Laboratory data

Experiment gives NaCl (Fm-3m, halite, for Cl, 773 to 1023 K) a diffusion prefactor D0 of 61 cm²/s.

Experiment gives Si (interstitial oxygen, for O, 623 to 1573 K) a diffusion prefactor D0 of 0.13 cm²/s.